According to lab measurements, CrCl3 (CrCl3 type, 298 K) has a standard entropy of 29.4 cal/(mol K).